Laboratory data

- BaFe12O19 (powder, 12k site, for Fe, 298 K): hyperfine field (experimental) 41.3 T
- Fe0.83Si0.17 (Fe with 1 or 2 Si nearest neighbours, unresolved, for Fe): hyperfine field (experimental) 28.05 T
- Fe3O4 (B site, Fe(II, III), for Fe, 298 K): hyperfine field (experimental) 46 T
- ErFeO3 (Pnma, powder, orthorhombic perovskite, for Fe, 77 K): hyperfine field (experimental) 53.5 T
- FeO(OH) (akaganéite, second of three sextets, for Fe, 4.2 K): hyperfine field (experimental) 47.8 T
- Fe (dilute impurity in iron host, for Ni): hyperfine field (experimental) 23.4 T
- Fe3O4 (powder, magnetite, A (tetrahedral) site; slightly oxidized, about Fe2.94O4, for Fe, 298 K): hyperfine field (experimental) 48.96 T
- Li0.29Zn0.42Fe2.29O4 (spinel, A-site, for Fe, 300 K): hyperfine field (experimental) 46.9 T
- Fe2O3 (R-3c, hematite, hematite component in archaeological furnace lump, possibly impure, for Fe, 298 K): hyperfine field (experimental) 50.3 T
- Fe2.9Sn0.1O4 (powder, inverse spinel, Sn4+ on octahedral B sites, for Sn, 298 K): hyperfine field (experimental) 20.9 T
- Y2Fe14B (8j2 site, for Fe, 298 K): hyperfine field (experimental) 32.4 T
- BaFe10Mn2O19 (hexaferrite, 2a site, for Fe, 80 K): hyperfine field (experimental) 51.4 T
- RbFeF4 (powder, for Fe, 4.2 K): hyperfine field (experimental) 53 T
- Fe0.917Ga0.083 (disordered bcc, average, higher-field of two sites, for Fe): hyperfine field (experimental) 32.5 T
- Fe0.68Al0.17Si0.15 (powder, bcc disordered, mean of distribution, mechanically alloyed 12 h, nanocrystalline, for Fe): hyperfine field (experimental) 17.2 T
- Y0.9995Gd0.0005Ba2(Cu0.99Fe0.01)3O6.02 (powder, species C, Fe3+ at Cu(2) site, second of two split components, for Fe, 4.2 K): hyperfine field (experimental) 51.1 T